Laboratory data

Researchers measured AlN (purest material, drift, 300 K) and found that its hole mobility is 14 cm²/(V s).

Researchers measured UO2 (Fm-3m, fluorite, 1273 K) and found that its hole mobility is 0.07 cm²/(V s).

When GaN (F-43m, film, 8e+16 carriers per cm³, zinc blende, p-type, on (100) GaAs, Hall, 300 K) is measured, the hole mobility is 39 cm²/(V s).

Researchers measured InSb (intrinsic, 298 K) and found that its hole mobility is 1000 cm²/(V s).

Researchers measured Se (amorphous, 298 K) and found that its hole mobility is 0.14 cm²/(V s).

When ZnSb (3.2e+17 carriers per cm³) is measured, the hole mobility is 384 cm²/(V s).

When RhP3 (Im-3, skutterudite, 298 K) is measured, the hole mobility is 700 cm²/(V s).

Researchers measured GaN (film, p-type, Mg-doped, annealed at 850 C, Hall, 300 K) and found that its hole mobility is 6.4 cm²/(V s).

Researchers measured Si0.7Ge0.3 (amorphous, film, hydrogenated and fluorinated a-SiGe:H,(F), lightly boron-doped, lower-mobility sample, drift, 298 K) and found that its hole mobility is 0.0015 cm²/(V s).

When PbSe (approximate value, 298 K) is measured, the hole mobility is 700 cm²/(V s).

When SiC (P63mc, 7e+16 carriers per cm³, 6H, p-type, 298 K) is measured, the hole mobility is 16 cm²/(V s).

Researchers measured Bi2Te3 (trigonal) and found that its hole mobility is 680 cm²/(V s).

When Ge is measured, the hole mobility is 1400 cm²/(V s).

When InSb (bulk) is measured, the hole mobility is 850 cm²/(V s).

When PbTe (2.3e+17 carriers per cm³, p-type, Ag-doped, Hall, 77 K) is measured, the hole mobility is 2000 cm²/(V s).

Researchers measured C (Fd-3m, film, diamond, homoepitaxial, B-doped at 1e16 cm-3) and found that its hole mobility is 1000 cm²/(V s).